Values from experiment

| compound | vacancy formation energy [kJ/mol], experimental |
|---|---|
| Cu | 113.1 |
| Au (for Au) | 92 |
| Fe0.615Al0.385 (Pm-3m, B2, activation enthalpy) | 91 |
| TiO2 (powder, doubly ionized vacancy, oxygen released as O2 gas, electrons to conduction band, for O) | 443 |